Task: give the experimental result for Fe (γ, approximate value, for Fe).
Answer: activation energy of diffusion 270 kJ/mol

Task: give the experimental result for Zr (polycrystal, β, high-energy term of two-exponential fit, for Zr, 1173 to 2023 K).
Answer: activation energy of diffusion 272.98 kJ/mol

Q: What activation energy of diffusion has been measured for Ba2YCu3O7 (chemical diffusion, approximate value, oxygen-deficient Ba2YCu3O7-x, same for x = 0.063 to 0.77, for O, 698 to 1173 K)?
A: 115 kJ/mol.

Q: What activation energy of diffusion has been measured for Fe (Im-3m, α (A2), representative literature value, for Fe)?
A: 240 kJ/mol.

Task: give the experimental result for Co0.95Mn0.05 (interdiffusion, paramagnetic, Tc to 1423 K, for Co-Mn).
Answer: activation energy of diffusion 273.2 kJ/mol

Q: What activation energy of diffusion has been measured for Ag (Fm-3m, fcc, self-diffusion, for Ag)?
A: 170 kJ/mol.

Q: What activation energy of diffusion has been measured for Al2O3 (for Cr, 1673 to 1923 K)?
A: 306 kJ/mol.

Q: What activation energy of diffusion has been measured for Ag (for Co, 973 to 1214 K)?
A: 204 kJ/mol.

Task: give the experimental result for Al (Fm-3m, fcc, for Al).
Answer: activation energy of diffusion 127.2 kJ/mol

Task: give the experimental result for CrMnFeCoNi (fcc, tracer diffusion, for Ni).
Answer: activation energy of diffusion 304 kJ/mol

Q: What activation energy of diffusion has been measured for Cu (for Cu)?
A: 200.6 kJ/mol.

Q: What activation energy of diffusion has been measured for Ni64Zr36 (amorphous, at H/M = 0.25, for H)?
A: 33 kJ/mol.

Q: What activation energy of diffusion has been measured for Ni0.9756Ti0.0244 (polycrystal, for Ni, 1202 to 1501 K)?
A: 287.2 kJ/mol.

Task: give the experimental result for Cu0.989Sn0.011 (polycrystal, for Cu, 1005 to 1145 K).
Answer: activation energy of diffusion 180 kJ/mol

Task: give the experimental result for Sn (for Hg, along [110], 448 to 505 K).
Answer: activation energy of diffusion 112.1 kJ/mol

Q: What activation energy of diffusion has been measured for CeO2 (for O, 1053 to 1503 K)?
A: 90.73 kJ/mol.

Task: give the experimental result for Ta (Im-3m, bcc, bulk self-diffusion, for Ta).
Answer: activation energy of diffusion 413 kJ/mol

Task: give the experimental result for Dy2O3 (for O, 1360 to 1508 K).
Answer: activation energy of diffusion 109.86 kJ/mol

Q: What activation energy of diffusion has been measured for Al0.5849Zn0.4151 (polycrystal, for Zn, 585 to 782 K)?
A: 103.54 kJ/mol.

Task: give the experimental result for Pu (Fm-3m, δ, for Pu, 594 to 715 K).
Answer: activation energy of diffusion 126.4 kJ/mol

Task: give the experimental result for NaCl (for Cl).
Answer: activation energy of diffusion 215 kJ/mol

Q: What activation energy of diffusion has been measured for Ni (for W, 1400 to 1600 K)?
A: 322 kJ/mol.

Q: What activation energy of diffusion has been measured for Si3N4 (β, lattice diffusion, β with some α, for Si, 1763 to 2023 K)?
A: 390 kJ/mol.

Q: What activation energy of diffusion has been measured for Th (polycrystal, β, for C)?
A: 113 kJ/mol.